Measured properties

[experimental] In2Se3: band gap = 1.2 eV
[experimental] InSb (extrapolated to 0 K, 0 K): band gap = 0.2 eV